Values from experiment

When Ba(In0.5Nb0.5)O3 (ceramic, microwave frequency) is measured, the static permittivity is 39. When ZnO (hexagonal, point group 6mm, constant stress, along c) is measured, the static permittivity is 11. When LiNbO3 (unclamped, congruent, 2 mol% ZrO2, along a, 298 K) is measured, the static permittivity is 72. Researchers measured (K0.44Na0.52Li0.04)(Nb0.86Ta0.10Sb0.04)O3 (film, at 1 MHz, as-deposited by aerosol deposition on zirconia substrate) and found that its static permittivity is 81. When Si3N4 (amorphous, film, photo-CVD film) is measured, the static permittivity is 5.5. When LiF (bulk) is measured, the static permittivity is 9.2. When Na0.5Sm0.5TiO3 (ceramic, perovskite, microwave frequency) is measured, the static permittivity is 100.5. Researchers measured Ca2GdNbO6 (ceramic, microwave frequency) and found that its static permittivity is 26. Researchers measured LiIO3 (α, clamped, along a, 253 K) and found that its static permittivity is 7.9. When Bi3.25Nd0.75Ti3O12 (ceramic) is measured, the static permittivity is 174. Researchers measured Ba2NaNb5O15 (clamped, along b) and found that its static permittivity is 205. Researchers measured HfSiO4 (amorphous) and found that its static permittivity is 15. When TlCl is measured, the static permittivity is 32.3. Researchers measured KH2PO4 (I-42d, tetragonal, at 2 MHz) and found that its static permittivity is 31. Researchers measured AlO(OH) (diaspore, at radio frequency, along c) and found that its static permittivity is 7.27. Researchers measured Ta2O5 and found that its static permittivity is 28. Researchers measured Pb2Nb2O7 (ceramic, distorted fluorite, rhombohedral, 77 K) and found that its static permittivity is 245. Researchers measured Kr (solid, 20 K) and found that its static permittivity is 1.88. When Ba3ZnTa2O9 (ceramic, perovskite, hexagonal cell, at 12 GHz, sintered 1350 C, 2 h) is measured, the static permittivity is 29.6. When Ba3NiTa2O9 (ceramic, perovskite, at 7 GHz) is measured, the static permittivity is 23. Researchers measured MgO (at 1 kHz, 298 K) and found that its static permittivity is 9.65. When PbSe (Fm-3m, rock-salt) is measured, the static permittivity is 227. Researchers measured SrSO4 (Pnma, polycrystal, baryte structure, 298 K) and found that its static permittivity is 8.93. When HfO2 (gate dielectric material) is measured, the static permittivity is 22. When RbBr is measured, the static permittivity is 4.9. When BaTiO3 (ceramic, 0.1 wt% Yb additive, at 1 kHz, 300 K) is measured, the static permittivity is 1070.